Experimental results

NaF | lab-measured | Abbe number 85
SiO2 (amorphous, hydrolyzed SiCl4 silica (type III)) | lab-measured | Abbe number 68
BaF2 | lab-measured | Abbe number 82
CaF2 (Fm-3m, fluorite) | lab-measured | Abbe number 95
ZnSe | lab-measured | Abbe number 9.6
SiO2 (quartz, in the basal plane) | lab-measured | Abbe number 70
SiO2 (amorphous, fused silica) | lab-measured | Abbe number 68
SiO2 (amorphous, flame-fused quartz (type II)) | lab-measured | Abbe number 68
NaPO3 (amorphous, e line) | lab-measured | Abbe number 66
ZnS (infrared Abbe number, 8-12 um band) | lab-measured | Abbe number 23
NaCl | lab-measured | Abbe number 43